{"formula": "BaSe (Fm-3m, rock-salt)", "source": "lab-measured", "unit cell": "a = 6.62 Å"}